Experimental results

## TiN (cubic)
Measured results
melting point: 2950 °C